- CoSb3 (Im-3, skutterudite, 298 K): transverse speed of sound (experimental) 2788 m/s
- LiNbO3 (R3c, along 163° rotated Y): transverse speed of sound (experimental) 4480 m/s
- Ba0.917Ca0.083TiO3 (ceramic, poled ceramic, constant D (piezoelectrically stiffened), 298 K): transverse speed of sound (experimental) 3240 m/s
- Ag: transverse speed of sound (experimental) 1600 m/s
- W: transverse speed of sound (experimental) 2910 m/s
- GaAs (along [001], 4 K): transverse speed of sound (experimental) 3350 m/s
- Al23O27N5 (Fd-3m, polycrystal, γ-AlON, cubic spinel structure): transverse speed of sound (experimental) 6040 m/s
- W (along [100]): transverse speed of sound (experimental) 2857 m/s
- Fe: transverse speed of sound (experimental) 3200 m/s
- CdS (in the basal plane): transverse speed of sound (experimental) 1800 m/s
- NaCN (Fm-3m, cubic, NaCl type (NaCN I), along [100], 353 K): transverse speed of sound (experimental) 720 m/s
- Zn4Si2O7(OH)2(H2O) (hemimorphite, single observed shear mode, near b-c plane; along = direction cosines, along [-0.013,0.867,0.499], 298 K): transverse speed of sound (experimental) 2999 m/s
- TiO2 (P42/mnm, rutile, polarized [1-10]; from elastic constants, along [110]): transverse speed of sound (experimental) 3378 m/s
- SN (faster transverse mode, along [102]): transverse speed of sound (experimental) 2400 m/s
- TiS2 (polycrystal, VT2 mode, governed by intralayer bonding, textured polycrystal, in the basal plane): transverse speed of sound (experimental) 3295 m/s
- PbSe (300 K): transverse speed of sound (experimental) 1750 m/s